- NaFeO2: density (experimental) 4.05 g/cm³
- Ag3SbS3 (pyrostilpnite, specific gravity, small natural crystal aggregate): density (experimental) 5.94 g/cm³
- SiO2 (hexagonal): density (experimental) 2.64 g/cm³
- PrN (Fm-3m, NaCl type): density (experimental) 7.467 g/cm³